{"formula": "SiO2 (amorphous, film, at 589.3 nm, thermally grown on silicon)", "source": "measured", "refractive index": 1.46}
{"formula": "TiO2 (at 589 nm, orthorhombic, least principal value, 298 K)", "source": "measured", "refractive index": 2.583}
{"formula": "SrF2 (at 589 nm, 9-coordinate polymorph)", "source": "measured", "refractive index": 1.482}
{"formula": "BeAl2O4 (at 589 nm, chrysoberyl, alexandrite variety, trace Cr, greatest principal value)", "source": "measured", "refractive index": 1.754}